Measured properties

ZnF2 (TiO2 type) by measurement -> formation enthalpy -764 kJ/mol
KO2 (298 K) by measurement -> formation enthalpy -283 kJ/mol